Reported measurements

composition & method & Néel temperature [K] \\
\hline
Mn (I-43m, α) & experiment & 90 \\
HoNi2B2C (approximate) & experiment & 5 \\
CrF2 (rutile) & experiment & 53 \\
HoCoSi2 (Cmcm, CeNiSi2 type) & experiment & 6.3 \\
Mn3Si (Fm-3m, DO3 type) & experiment & 23 \\
CePd2Al (Pnma, polycrystal, YPd2Si type) & experiment & 3.3 \\
BiCrO3 (distorted perovskite) & experiment & 110 \\
Ca4Mn3O10 (layered perovskite, approximate) & experiment & 113 \\
SrFeO2.84 & experiment & 80 \\
Sr2CoReO6 (I4/m, double perovskite) & experiment & 65 \\
Mn3Rh (Pm-3m, cubic) & experiment & 853 \\
SmVO3 (distorted perovskite, V sublattice) & experiment & 126 \\
Cr (incommensurate order) & experiment & 312.7 \\
Mn2Bi2Te5 (P-3m1) & experiment & 24 \\
Tm (sine-wave order) & experiment & 57.2 \\
Pr1.87Ce0.13CuO4 (I4/mmm, T') & experiment & 120 \\
La2CuO4 (orthorhombic, approximate, oxygen off-stoichiometric sample) & experiment & 200 \\
UNiGa3 & experiment & 39 \\
Zn1.4Ti0.4Fe1.2O4 & experiment & 4 \\
Fe0.8Co0.2Si (cubic, helimagnetic ordering (long-period helix)) & experiment & 32.2 \\
La0.33Sr0.67MnO3 (film, A-type, random alloy film strained to substrate) & experiment & 240 \\
CoI2 (P-3m1, CdI2 type, upper of two magnetic transitions) & experiment & 11 \\
AgNiO2 (2H delafossite) & experiment & 22 \\
Gd0.5Sc0.5 & experiment & 103 \\